Laboratory data

Ca2SiO4 (at 589 nm, larnite, middle principal value) was studied experimentally, and its refractive index equals 1.715.

BaTiO3 (at 514 nm, in the basal plane) was studied experimentally, and its refractive index equals 2.49.

NdP5O14 (laser crystal emitting near 1051 nm, along a, 298 K) was studied experimentally, and its refractive index equals 1.607.

NaAlSi2O6 (at 589 nm, jadeite, middle principal value) was studied experimentally, and its refractive index equals 1.654.

As measured, CoSO4(H2O)5 (at 589 nm, triclinic, greatest principal value) is found to have a refractive index of 1.55.

K2Co(SO4)2(H2O)6 (at 589 nm, monoclinic, greatest principal value) was studied experimentally, and its refractive index equals 1.4999.

Y2O3 (Ia-3, Nd-doped laser crystal) was studied experimentally, and its refractive index equals 1.91.

As measured, CsNO3 (greatest principal value) is found to have a refractive index of 1.56.

As measured, Mg2(CO3)(OH)2(H2O)3 (C2/m, at 589 nm, artinite, least principal value) is found to have a refractive index of 1.489.

Mn2Nd(AsO4)(OH)4 (Pban, at 589 nm, retzian-(Nd), natural, Nd partly replaced by Ce, La, Pr, middle principal value) was studied experimentally, and its refractive index equals 1.782.

FeS2 (at 550 nm) was studied experimentally, and its refractive index equals 2.6.

As measured, SiC (at 488 nm, 298 K) is found to have a refractive index of 2.7.

Yb2O3 (film, at 550 nm) was studied experimentally, and its refractive index equals 1.75.

FeWO4 (at 671 nm, ferberite, monoclinic, middle principal value) was studied experimentally, and its refractive index equals 2.4.

As measured, Na2Al2Si3O10(H2O)2 (at 535 nm, natrolite, middle principal value) is found to have a refractive index of 1.4817.

AgNO3 (Pbca, at 589 nm, orthorhombic, middle principal value) was studied experimentally, and its refractive index equals 1.744.